Values from experiment

Pt (4f7/2, relative to Fermi level, for Pt) by measurement -> core-level binding energy 71 eV
Cr (3p, for Cr) by measurement -> core-level binding energy 43.1 eV
SiO2 (O 1s, for O) by measurement -> core-level binding energy 533.3 eV
CdS (powder, hexagonal, 2p1/2, for S) by measurement -> core-level binding energy 162.7 eV
Ce (5s, for Ce) by measurement -> core-level binding energy 38 eV
FePO4 (Fe 3p, C 1s reference 285 eV, for Fe) by measurement -> core-level binding energy 57.4 eV
Si (Si 2p3/2, Si-Si bonds formed at annealed Pd/SiC surface, for Si) by measurement -> core-level binding energy 99 eV
WO3 (powder, monoclinic, 4f7/2, W6+, for W) by measurement -> core-level binding energy 35.9 eV
CoO (film, 2p3/2, ultrathin interface layer, C 1s at 284.6 eV, for Co) by measurement -> core-level binding energy 780.1 eV
Pr (4d3/2, for Pr) by measurement -> core-level binding energy 115.1 eV
MgO (Mg 2p, for Mg) by measurement -> core-level binding energy 50.5 eV
Fe(OH)3 (O 1s, average of database entries, for O) by measurement -> core-level binding energy 531.3 eV
SiC (P63mc, film, 1e+16 carriers per cm³, 6H, C 1s, at interface under thin Au film, n-type, referenced to Au 4f7/2 at 84.0 eV, for C) by measurement -> core-level binding energy 282.76 eV
Te (4d3/2, for Te) by measurement -> core-level binding energy 42 eV
Al2O3 (film, Al 2p, component of native passive layer on Ti6Al4V film, for Al) by measurement -> core-level binding energy 73.6 eV
BaTiO3 (5p3/2, O 1s set at 531.0 eV, for Ba) by measurement -> core-level binding energy 14.9 eV
Ni (Ni 2p3/2, C 1s reference 284.6 eV, for Ni) by measurement -> core-level binding energy 852.2 eV
NaBr (3p1/2, for Br) by measurement -> core-level binding energy 189 eV
CaO (2p3/2, for Ca) by measurement -> core-level binding energy 346.6 eV
Ho (4d, doublet unresolved, for Ho) by measurement -> core-level binding energy 160 eV
MoS2 (film, S 2p3/2, in Ce-Ti-doped sputtered coating, C 1s at 284.8 eV, for S) by measurement -> core-level binding energy 162.4 eV
(La0.8Sr0.2)0.98MnO3 (O 1s, surface annealed in dry air, for O) by measurement -> core-level binding energy 530.9 eV
HfO2 (film, 4f5/2, Hf4+ component, slightly O-deficient polycrystalline film, for Hf) by measurement -> core-level binding energy 18.82 eV
Cd (M3 (3p3/2), for Cd) by measurement -> core-level binding energy 617 eV